compound & method & linear thermal expansion coefficient [10⁻⁶/K] \\
\hline
Gd3Sc2Ga3O12 (Ia-3d, garnet, Cr and Nd co-doped) & experiment & 7.4 \\
LiF (Fm-3m, NaCl type, mean coefficient on heating, labelled alpha-1000) & experiment & 46 \\